Measurements on NaBeSi3O7(OH) (C2/c, eudidymite, X-ray density from cell) yield a density of 2.6 g/cm³.